Measured properties

- CaCO3 (R-3c, calcite): elastic constant C33 (experimental) 81.1 GPa
- Zn (hexagonal): elastic constant C33 (experimental) 68.8 GPa
- Gd (hexagonal, 298 K): elastic constant C33 (experimental) 71.2 GPa
- CaMoO4: elastic constant C33 (experimental) 125.86 GPa
- MgSiO3 (enstatite, orthorhombic pyroxene, 298 K): elastic constant C33 (experimental) 214 GPa
- CdS (hexagonal): elastic constant C33 (experimental) 93.79 GPa
- Sb (293 K): elastic constant C33 (experimental) 42.7 GPa
- Mg2SiO4 (forsterite, 300 K): elastic constant C33 (experimental) 236 GPa